In the laboratory, MgSiO3 (perovskite, orthorhombic, adiabatic, 298 K) shows an elastic constant C23 of 139 GPa. According to lab measurements, MgSiO3 (orthorhombic perovskite, 298 K) has an elastic constant C23 of 139 GPa.